- Mg2Si2O6 (protoenstatite, mean above 1080 °C, along c): linear thermal expansion coefficient (experimental) 8.8 10⁻⁶/K
- C (polycrystal, graphite, 298 K): linear thermal expansion coefficient (experimental) 7.1 10⁻⁶/K